Measured properties

Al (enthalpy of atomisation at 298 K, not 0 K, 298 K) by measurement -> cohesive energy 330 kJ/mol
Ba (Im-3m, bcc) by measurement -> cohesive energy 179 kJ/mol
Mg (sublimation enthalpy to gaseous atoms) by measurement -> cohesive energy 150 kJ/mol
Ge (enthalpy of atomisation at 298 K, not 0 K, 298 K) by measurement -> cohesive energy 374 kJ/mol
Cs (sublimation enthalpy at 298 K, 298 K) by measurement -> cohesive energy 79 kJ/mol
Sr (atomisation enthalpy at 298 K, 298 K) by measurement -> cohesive energy 164 kJ/mol
B (enthalpy of atomization) by measurement -> cohesive energy 565 kJ/mol
Zn (P63/mmc, hcp, heat of atomization at 298 K, 298 K) by measurement -> cohesive energy 131 kJ/mol
W (enthalpy of formation of monatomic gas at 298 K, 298 K) by measurement -> cohesive energy 857 kJ/mol
Ni (enthalpy of atomisation at 298 K, 298 K) by measurement -> cohesive energy 429 kJ/mol
Fe (atomisation enthalpy) by measurement -> cohesive energy 418 kJ/mol
Ru (0 K) by measurement -> cohesive energy 641 kJ/mol
Mo (atomization enthalpy at 298 K, 298 K) by measurement -> cohesive energy 658 kJ/mol
Zr (sublimation enthalpy to atoms) by measurement -> cohesive energy 610 kJ/mol
Ti by measurement -> cohesive energy 473 kJ/mol
Ce (standard enthalpy of atomisation) by measurement -> cohesive energy 423 kJ/mol
Ni (standard enthalpy of atomisation) by measurement -> cohesive energy 430 kJ/mol
As (standard enthalpy of atomization) by measurement -> cohesive energy 302 kJ/mol
Sb (atomisation enthalpy at 25 C, 298 K) by measurement -> cohesive energy 264 kJ/mol
Sc (standard sublimation enthalpy, 298 K) by measurement -> cohesive energy 378 kJ/mol
Pr (heat of atomisation) by measurement -> cohesive energy 356 kJ/mol
CuO (standard enthalpy of atomisation at 298 K, 298 K) by measurement -> cohesive energy 745 kJ/mol
Na (enthalpy of atomization) by measurement -> cohesive energy 109 kJ/mol
Mn (standard enthalpy of atomization, 298 K) by measurement -> cohesive energy 283 kJ/mol